Measured properties

compound	linear thermal expansion coefficient (measured) [10⁻⁶/K]
Al2O3 (R-3c, sapphire, along c)	9.15
MgAl2O4 (ceramic, cubic spinel, 323 to 673 K)	5.9
UN (fcc)	8
Au0.398Pt0.602 (composition converted from wt%, 373 K)	9.3
MgAl2O4 (ceramic, spinel, 303 to 473 K)	6.5
Ge0.3Se0.7 (amorphous)	18.5
H2O (ordinary hexagonal ice, 150 K)	20
Ti (200 K)	7.43
ZrScMo2VO12 (orthorhombic, Pbcn setting, along a)	5.93
Cu3AsS4 (Pmn21, enargite, 300 K)	3.2
Be3Al2Si6O18 (P6/mcc, beryl, in the basal plane, 273 K)	0.84
Pd (273 to 773 K)	12.76